Laboratory data

composition	unit cell (measured)
Mg12Nd (I4/mmm, tetragonal)	a = 10.3 Å, c = 5.9 Å
CaTiO3 (perovskite, natural crystal, Ce-bearing with some Nb)	a = 5.453 Å, b = 7.66 Å, c = 5.397 Å
BaO (Fm-3m, rock salt)	a = 5.5 Å
SiO2 (high quartz)	a = 5.01 Å, c = 5.47 Å
SmTaO4 (monoclinic)	b = 11.137 Å
CuIn(Se0.25S0.75)2	a = 5.58 Å, c = 11.15 Å
Ti59.84Al25.6Nb13.9Zr0.34Mo0.32 (Pm-3m, polycrystal, B2, quenched from 1200 C, before deformation)	a = 3.24 Å
NiBi (P63/mmc, NiAs type, 55 at% Ni)	a = 4.07 Å, c = 5.34 Å
Ca0.34Na0.66Fe2As2 (I4/mmm, ThCr2Si2 type)	a = 3.841 Å, c = 12.2 Å
HgO (triclinic)	a = 6.65 Å, b = 5.54 Å, c = 7.01 Å
NaCl (cubic)	a = 5.64 Å
PbUF6 (LaF3 type)	a = 4.175 Å, c = 7.337 Å
FeOOH (δ, CdI2 type)	a = 2.95 Å, c = 4.53 Å
PbMo6S8	a = 9.2 Å, c = 11.43 Å
NaBe(CO3)(OH)(H2O)2 (P4/mcc, niveolanite)	a = 13.13 Å, c = 5.419 Å
NH4PO3 (V)	a = 4.346 Å, b = 6.135 Å, c = 13.646 Å
Tb2Ni10B5 (298 K)	a = 17.625 Å, b = 9.064 Å, c = 9.483 Å
MgFe2O4	a = 8.36 Å
Pd0.2Rh0.8Te2 (Pa-3, polycrystal, pyrite, prepared at 60 kbar, 1000 C)	a = 6.478 Å
C25.2AuCl3 (stage 2 graphite intercalation compound, c-axis identity period (layer repeat))	c = 10.15 Å
V3Ni (cubic)	a = 4.701 Å
LuBa2Cu4O8 (124)	a = 3.844 Å, b = 3.871 Å, c = 27.225 Å
AmRh2 (Fd-3m, cubic Laves phase (MgCu2 type))	a = 7.51 Å
Rh0.6Sn0.4 (P63/mmc, NiAs type, NiAs-type RhSn phase at 40 at.% Sn)	a = 4.34 Å, c = 5.555 Å
Cu2EuGeSe4 (orthorhombic)	a = 10.784 Å, b = 10.661 Å, c = 6.536 Å
Zr46Rh54 (Pm-3m, CsCl type)	a = 3.26 Å
Mg6Fe2(OH)16CO3(H2O)4.5 (P63/mmc, sjogrenite)	a = 3.113 Å, c = 15.61 Å
SiC (α, hexagonal axes, same for all α polytypes)	a = 3.073 Å
Zr (hexagonal)	a = 3.223 Å, c = 5.147 Å
SiO2 (α-cristobalite, 295 K)	a = 4.971 Å, c = 6.919 Å
Zn(OH)2 (P-3m1, brucite type)	a = 3.19 Å, c = 4.645 Å
CaSiO3 (parawollastonite (monoclinic))	a = 15.42 Å, b = 7.32 Å, c = 7.07 Å